## Mg (printed as conductivity)
Experimental results
resistivity: 4.55 μΩ cm

## Ti (polycrystal, conductivity, >99% pure, annealed, 298 K)
Experimental results
resistivity: 50 μΩ cm